By experiment, one obtains for Al2O3 a Young's modulus of 335 GPa.
By experiment, one obtains for Cu (Fm-3m, fcc) a Young's modulus of 117.68 GPa.
By experiment, one obtains for Ce a Young's modulus of 30.6 GPa.
Measurements on Pu (β) yield a Young's modulus of 40 GPa.
Measurements on Fe (along [111]) yield a Young's modulus of 279.12 GPa.
By experiment, one obtains for SiO2 (amorphous, silica glass) a Young's modulus of 76 GPa.
Measurements on Ni1.5Co1.5CrFeTi0.5 (polycrystal, fcc, spark plasma sintered, fine-grained, with oxide inclusions) yield a Young's modulus of 216 GPa.
Measurements on Au (along [111]) yield a Young's modulus of 112 GPa.
By experiment, one obtains for Al2O3 (ceramic, 99.99% purity) a Young's modulus of 380 GPa.
By experiment, one obtains for Si (film, LPCVD polysilicon, deposited at 580 °C, annealed at 1050 °C) a Young's modulus of 162 GPa.
Measurements on Ag (approximate) yield a Young's modulus of 78 GPa.
By experiment, one obtains for C (Fd-3m, diamond, diamond plate) a Young's modulus of 1250 GPa.